Values from experiment

| formula | hardness [GPa], experimental |
|---|---|
| Mn3N2 (bulk sample made at high pressure and temperature) | 9.9 |
| YBa2Cu3O7 (oxygen-deficient) | 8.7 |
| Al2O3 (sapphire, 298 K) | 17 |
| TaN (indentation) | 22.4 |
| ZrC (Fm-3m, NaCl type, indentation) | 29.5 |
| BaF2 (uncoated optical substrate) | 1.7 |
| TiB2 (film, hexagonal, thick PVD coating) | 50 |
| W2C (hexagonal, 298 K) | 29.4 |
| C (amorphous, film, tetrahedral amorphous carbon (amorphous diamond), pulsed laser deposited) | 88 |
| HfB2 (ceramic, hot hardness series, 873 K) | 10 |
| CrB2 (ceramic, hot pressed, fully dense) | 16 |
| C (Fd-3m, diamond, 298 K) | 84 |